composition & method & Young's modulus [GPa] \\
\hline
Ta (body-centered cubic, 773 K) & experiment & 172 \\